Measured properties

Zn4S(BO2)6 (powder, boralite (sodalite type), for Zn-S) | experimental | bond length 2.26 Å
P (Hittorf's (violet), monoclinic, approximate, typical of several similar bonds, for P-P) | experimental | bond length 2.22 Å
Sm2Si2O7 (P41, tetragonal, P41, average over 7-coordinate Sm1 site, for Sm-O) | experimental | bond length 2.42 Å
(NH4)2TeCl6 (Fm-3m, K2PtCl6 type, uncorrected for thermal motion, for Te-Cl) | experimental | bond length 2.528 Å
Ta6Cl15 (bridging Cl, for Ta-Cl) | experimental | bond length 2.43 Å
Sc (α, hP2, for Sc-Sc, 298 K) | experimental | bond length 3.254 Å
NaN3 (R-3m, β, within azide group, for N-N) | experimental | bond length 1.16 Å
LiNi0.45Co0.15Mn0.4O2 (R-3m, 3a site, average over mixed cations, for Ni-O) | experimental | bond length 1.9818 Å
MgSO4(H2O)4 (water-sulfate bond with O...O 2.88 A, for O-H) | experimental | bond length 0.97 Å
SnS (Cmcm, high-temperature phase, shortest bond, one per Sn, for Sn-S, along b) | experimental | bond length 2.629 Å
K (for K-K) | experimental | bond length 4.53 Å
CuFe2(SO4)4(H2O)6 (ransomite, mean of four short bonds, for Cu-O) | experimental | bond length 1.985 Å
CaSnSi3O9(H2O)2 (stokesite, shortest of three Sn-O pairs in octahedron, for Sn-O) | experimental | bond length 2.013 Å
K3MoF6 (Fm-3m, (NH4)3FeF6 type, for K-F) | experimental | bond length 2.4 Å
TiO2 (P42/mnm, rutile, four short equatorial bonds, for Ti-O) | experimental | bond length 1.9485 Å
Fe40Ni40B20 (amorphous, for Ni-Ni, 298 K) | experimental | bond length 2.51 Å